Measured properties

Task: give the experimental result for AuCu3 (298.15 K).
Answer: standard entropy 36 cal/(mol K)